Experimental results

compound, source, unit cell
NaFePO4F (orthorhombic), measured, a = 5.105 Å
"Mn (I4/mmm, γ, A6 type)", measured, "a = 3.782 Å, c = 3.54 Å"